Reported measurements

| formula | heat capacity [cal/(mol K)], experimental |
|---|---|
| KPO3 (298 K) | 21.56 |
| YH3 (hexagonal close-packed, 298.15 K) | 10.363 |